Some typical values of the gap are 2.43 eV for Tm2S3 and 3.06 eV for CsCdAuS2.